Reported measurements

## ErPO4 (I41/amd, zircon structure)
Measured results
Curie-Weiss temperature: -1 K

## GdAg2In (Fm-3m, L2_1 (Heusler))
Measured results
Curie-Weiss temperature: -56 K

## MnS (f.c.c.)
Measured results
Curie-Weiss temperature: -528 K

## MnSe
Measured results
Curie-Weiss temperature: -361 K

## KMnF3
Measured results
Curie-Weiss temperature: -158 K

## FeCl2
Measured results
Curie-Weiss temperature: 18 K

## LaMnSi2 (Cmcm, TbFeSi2 type)
Measured results
Curie-Weiss temperature: 395 K

## GdZnSi (P6/mmm, AlB2 type)
Measured results
Curie-Weiss temperature: 63 K